Q: What linear thermal expansion coefficient has been measured for Cr (approximate value, 298 K)?
A: 7 10⁻⁶/K.

Task: give the experimental result for Tl3AsSe3 (hexagonal, along c).
Answer: linear thermal expansion coefficient 18 10⁻⁶/K

Q: What linear thermal expansion coefficient has been measured for Sn (white, along c, 293 K)?
A: 32.6 10⁻⁶/K.

Q: What linear thermal expansion coefficient has been measured for Cr2GeC (211 MAX phase, along c)?
A: 14.4 10⁻⁶/K.

Q: What linear thermal expansion coefficient has been measured for Mg (P63/mmc, hcp (A3), in the basal plane, 350 K)?
A: 27 10⁻⁶/K.

Task: give the experimental result for Al2O3 (along c, 273 to 1700 K).
Answer: linear thermal expansion coefficient 9.02 10⁻⁶/K

Q: What linear thermal expansion coefficient has been measured for WC?
A: 6.9 10⁻⁶/K.

Task: give the experimental result for BaTiO3 (tetragonal, along c, 277 to 293 K).
Answer: linear thermal expansion coefficient 6.2 10⁻⁶/K

Q: What linear thermal expansion coefficient has been measured for Se (hexagonal, along c, 298 K)?
A: -17.8 10⁻⁶/K.

Q: What linear thermal expansion coefficient has been measured for P (white (P4))?
A: 124.5 10⁻⁶/K.

Q: What linear thermal expansion coefficient has been measured for La3Ga5.5Ta0.5O14 (langatate, along a)?
A: 6.09 10⁻⁶/K.

Q: What linear thermal expansion coefficient has been measured for Zn (in the basal plane, 283 K)?
A: 12.19 10⁻⁶/K.

Q: What linear thermal expansion coefficient has been measured for La0.4Sr0.6Mn0.6Ti0.4O3 (in air, oxygen content 3-δ, 300 to 1270 K)?
A: 11.9 10⁻⁶/K.

Task: give the experimental result for Ge (Fd-3m, diamond, mean value, 99.9% purity, 503 to 723 K).
Answer: linear thermal expansion coefficient 7.3 10⁻⁶/K

Q: What linear thermal expansion coefficient has been measured for CaMgSiO4 (monticellite)?
A: 10.8 10⁻⁶/K.

Q: What linear thermal expansion coefficient has been measured for Al (polycrystal, cast, pure)?
A: 23.4 10⁻⁶/K.